Experimental results

- GaAs (fast component, for Cr, 1023 to 1273 K): diffusion prefactor D0 (measured) 2.04e-06 cm²/s
- Pb (for Sn): diffusion prefactor D0 (measured) 0.41 cm²/s
- RbAl11O17 (β-alumina, for Rb, in the basal plane, 473 to 673 K): diffusion prefactor D0 (measured) 3.4e-05 cm²/s
- SiO2 (amorphous, fused quartz, isotope 22Ne, for Ne, 713 to 1258 K): diffusion prefactor D0 (measured) 0.00021 cm²/s
- Ni (for Ni): diffusion prefactor D0 (measured) 1.4 cm²/s
- Si (for O, 1300 to 1600 K): diffusion prefactor D0 (measured) 0.21 cm²/s
- UO2 (polycrystal, for Y, 1423 to 1723 K): diffusion prefactor D0 (measured) 6.8e-08 cm²/s
- Hf (Im-3m, β (bcc, A2), for Hf, 2012 to 2351 K): diffusion prefactor D0 (measured) 0.0011 cm²/s
- Ni (chemical diffusion, 0-4 at.% Mn, for Mn, 1373 to 1573 K): diffusion prefactor D0 (measured) 7.5 cm²/s
- La (polycrystal, β, for C, 723 to 1128 K): diffusion prefactor D0 (measured) 0.0041 cm²/s
- Nb (for N, 573 K): diffusion prefactor D0 (measured) 0.098 cm²/s
- Mo (for V, 1803 to 1998 K): diffusion prefactor D0 (measured) 2.9 cm²/s
- Si (low dopant concentration, for Tl): diffusion prefactor D0 (measured) 16 cm²/s
- ZnO (powder, in Zn vapour, for Zn, 993 to 1113 K): diffusion prefactor D0 (measured) 0.4 cm²/s
- GaAs (doubly positive defect term (D++), p-type dopant, for Be): diffusion prefactor D0 (measured) 35 cm²/s
- UO2.002 (for O, 773 to 1053 K): diffusion prefactor D0 (measured) 120 cm²/s
- Si (neutral-vacancy component of diffusivity, for Tl): diffusion prefactor D0 (measured) 1.4 cm²/s
- Ta (for H, 91 to 200 K): diffusion prefactor D0 (measured) 2e-06 cm²/s
- SiO2 (amorphous, film, P2O5 vapor source, N2 ambient, for P): diffusion prefactor D0 (measured) 5.73e-05 cm²/s
- Si (interstitial mechanism, for He): diffusion prefactor D0 (measured) 0.11 cm²/s
- Si (for Au): diffusion prefactor D0 (measured) 170 cm²/s
- Cu0.95Zn0.05 (α, chemical interdiffusion coefficient, for Zn, 1053 to 1188 K): diffusion prefactor D0 (measured) 0.062 cm²/s
- Zn (P63/mmc, hcp, for Zn, along c, 562 to 691 K): diffusion prefactor D0 (measured) 0.18 cm²/s
- Si0.55Ge0.45 (for Si, 1073 to 1378 K): diffusion prefactor D0 (measured) 1080 cm²/s